LuRh (Pm-3m, CsCl type, 298 K) by measurement -> unit cell a = 3.334 Å
WCl6 (hexagonal axes) by measurement -> unit cell a = 6.088 Å, c = 16.68 Å
Sb2TeSe2 (R-3m, tetradymite type) by measurement -> unit cell a = 4.105 Å
HfMn2 (P63/mmc, MgNi2 type (C36)) by measurement -> unit cell a = 5.016 Å, c = 16.367 Å
TlI (TlI type, Amma setting) by measurement -> unit cell a = 5.25 Å, b = 4.58 Å, c = 12.94 Å
FeF2 (P42/mnm, rutile type) by measurement -> unit cell a = 4.679 Å, c = 3.304 Å
Pb3Mn7O15 (orthorhombic) by measurement -> unit cell a = 17.28 Å, b = 9.98 Å, c = 13.55 Å
HgBa1.3Sr0.7CuO4 (Hg-1201) by measurement -> unit cell a = 3.847 Å, c = 9.324 Å